| compound | electron mean free path [nm], experimental |
|---|---|
| Cu (polycrystal, coarse-grained, approximate value) | 44 |
| CoSi2 (film, low temperature, epitaxial film on Si) | 97 |